Experimental results

formula	density (experimental) [g/cm³]
Cs2MnBr4 (Pnma, orthorhombic)	3.92
S (298 K)	2.09